Laboratory data

| compound | unit cell, measured |
|---|---|
| Cu0.5Pd0.5 (cF4, high-temperature) | a = 3.77 Å |
| Cd3P2 (tetragonal) | c = 12.28 Å |
| Tl2CrF5(H2O) (Fm-3m, K2PtCl6 type (J1_1)) | a = 8.43 Å |
| NH4NO3 (Pm-3m, I) | a = 4.365 Å |
| Ce2Te5 (Nd2Te5 type) | a = 4.42 Å |
| Co2TaGa (Fm-3m, Cu2MnAl type) | a = 5.923 Å |
| MgNH4P3O9 | a = 7.22 Å, b = 12.04 Å, c = 9.33 Å |
| K2HgFe(NO2)6 (J2_1 or related type) | a = 10.24 Å |
| Ti2AlNb (O, orthorhombic, approximate stoichiometry) | c = 4.7 Å |
| ErCrB4 (powder, YCrB4 type) | b = 11.44 Å, c = 3.433 Å |
| Ag3Pb2Sb3S8 (diaphorite) | a = 17.87 Å, b = 5.9 Å, c = 15.85 Å |
| AgSmZnP2 (P-3m1) | a = 4.125 Å, c = 6.692 Å |
| EuCuGe (TiNiSi type) | a = 7.342 Å, b = 4.372 Å, c = 7.55 Å |
| PrN (Fm-3m, rocksalt) | a = 5.167 Å |
| LaAgMg (P-62m, ZrNiAl type) | c = 4.374 Å |
| Li7C24 (three times the repeat distance, after pressure release) | c = 11.1 Å |
| Mn (I-43m, α, A12, 293 K) | a = 8.912 Å |
| KCd13 (powder) | a = 13.803 Å |
| Np2S5 (tetragonal) | a = 7.4 Å, c = 9.84 Å |
| Ag3Sb (dyscrasite) | a = 3.008 Å, b = 4.828 Å, c = 5.214 Å |
| Mg2Pb (Fm-3m, antifluorite, 298 K) | a = 6.836 Å |
| (NH4)2Pb(SO4)2 (rhombohedral) | a = 5.58 Å |
| Ca2AlF2Cl(SO4)2(H2O)4 (I4/m, vlodavetsite) | a = 6.87 Å, c = 13.342 Å |
| Sn10Sb2FeSe19 (triclinic misfit layer structure, pseudo-tetragonal layer subcell of incommensurate structure) | a = 5.969 Å, b = 6.004 Å, c = 12.238 Å |